According to lab measurements, Au4Mn (I4/m, Ni4Mo type) has a Curie temperature of 363 K.
In the laboratory, Gd6Mn23 shows a Curie temperature of 478 K.
According to lab measurements, LaCoAsO (P4/nmm, ZrCuSiAs type) has a Curie temperature of 66 K.
In the laboratory, Ba2FeMoO6 (double perovskite) shows a Curie temperature of 308 K.
According to lab measurements, Cd0.5Ni0.5Fe2O4 (Fd-3m, polycrystal, spinel) has a Curie temperature of 548 K.
In the laboratory, Fe shows a Curie temperature of 1035 K.
In the laboratory, NdFe9.5Mo2.5 (I4/mmm, ThMn12 type) shows a Curie temperature of 350 K.
According to lab measurements, GdFe4As12 (Im-3, filled skutterudite) has a Curie temperature of 56 K.
In the laboratory, RhMnGe (C22 type) shows a Curie temperature of 636 K.
In the laboratory, Gd0.6Nd0.4Ni2 shows a Curie temperature of 65 K.
In the laboratory, MnBi (P63/mmc, NiAs type) shows a Curie temperature of 630 K.
According to lab measurements, Gd2Ni7 has a Curie temperature of 118 K.